- Pb(Mg0.3333Nb0.6667)0.67Ti0.33O3 (rhombohedral perovskite, 3m, single-domain, principal axes of 3m, 298 K): piezoelectric coefficient d22 (measured) 1340 pC/N
- LiNa3(CrO4)2(H2O)6 (sign undetermined): piezoelectric coefficient d22 (measured) 2.9 pC/N
- LiNbO3: piezoelectric coefficient d22 (measured) 21 pC/N
- LiNbO3 (298 K): piezoelectric coefficient d22 (measured) 20 pC/N
- NaLiSO4: piezoelectric coefficient d22 (measured) 0.85 pC/N